As measured, TiO2 (P42/mnm, rutile, in O2) is found to have a melting point of 1870 °C.
As measured, MgO (rounded to nearest 100 °C) is found to have a melting point of 2800 °C.
As measured, CsLiF2 is found to have a melting point of 492 °C.
As measured, NH4SbCl6 (β, congruent) is found to have a melting point of 375 °C.
Fe3O4 was studied experimentally, and its melting point equals 1590 °C.
As measured, PbSO4 (orthorhombic) is found to have a melting point of 1170 °C.
As measured, TiO2 (P42/mnm, rutile, in air) is found to have a melting point of 1830 °C.
K2S was studied experimentally, and its melting point equals 912 °C.
Ir (ccp) was studied experimentally, and its melting point equals 2440 °C.
MgCl2 (hexagonal) was studied experimentally, and its melting point equals 714 °C.
As measured, VN (cubic) is found to have a melting point of 2360 °C.
Na2SiO3 (polycrystal, anhydrous) was studied experimentally, and its melting point equals 1090 °C.
As measured, Ni (stated for 63Ni isotope source) is found to have a melting point of 1450 °C.
AlB12 (α, tetragonal) was studied experimentally, and its melting point equals 2160 °C.
H2SO4(H2O)3 (incongruent) was studied experimentally, and its melting point equals -37 °C.
As measured, ZrO2 (γ, cubic) is found to have a melting point of 2700 °C.
As measured, Pt5Al3 (incongruent) is found to have a melting point of 1460 °C.
NbCl5 was studied experimentally, and its melting point equals 202 °C.
PbSnBi4S8 (orthorhombic, congruent) was studied experimentally, and its melting point equals 677 °C.
As measured, Mg12Pr is found to have a melting point of 585 °C.
As measured, HfN is found to have a melting point of 3390 °C.
As measured, Gd2Zr2O7 (Fd-3m, pyrochlore) is found to have a melting point of 2570 °C.
B4C (hexagonal) was studied experimentally, and its melting point equals 2450 °C.
As measured, Ca2Si3O2N4 (approximate) is found to have a melting point of 1680 °C.